{"formula": "Pb(Mg0.3333Nb0.6667)0.67Ti0.33O3", "source": "experimental", "piezoelectric coefficient d31 [pC/N]": -920}
{"formula": "LiNa3(MoO4)2(H2O)6 (magnitude, sign undetermined)", "source": "experimental", "piezoelectric coefficient d31 [pC/N]": 1.3}
{"formula": "PbZr0.52Ti0.48O3 (bulk)", "source": "experimental", "piezoelectric coefficient d31 [pC/N]": -94}
{"formula": "BaTiO3 (tetragonal, 298 K)", "source": "experimental", "piezoelectric coefficient d31 [pC/N]": -35}